Measured properties

Experiments find that Co0.3Ni0.4Fe2.3O4 (Fd-3m, spinel, 10 K) has a saturation moment per atom of 0.4571 μB.